Measured properties

[measured] MgF2 (at 1014 nm, least principal value): refractive index = 1.4
[measured] LiTaO3 (at 589 nm, rhombohedral, along c): refractive index = 2.2
[measured] TeO2 (amorphous, at 486.1 nm): refractive index = 2.2
[measured] RbH2AsO4 (at 694 nm, along c, 293 K): refractive index = 1.5